Laboratory data

compound	effective paramagnetic moment (experimental) [μB]
TbPd3S4 (Pm-3n, NaPt3O4 type, for Tb)	9.64
Na3Fe(CN)5(NO2)(H2O)2 (low-spin, for Fe, 300 K)	2.1
Dy (metal, for Dy)	10.65
Cs2RhCl6 (for Rh, 293 K)	1.7
Co(NO3)2(H2O)6 (for Co, 298 K)	4.84
Ho0.5Pr0.5Al2 (average over both rare earths)	7.98
GdBa2Cu3O7 (orthorhombic 1-2-3, for Gd)	8
Eu2(SO4)3(H2O)8 (from room-temperature susceptibility, Curie law without Weiss constant, for Eu, 298 K)	3.61